Table 4. Bandgap of some solids
Material	$E_g$ (eV)
NiZr	0
NiNb₂O₆	2.2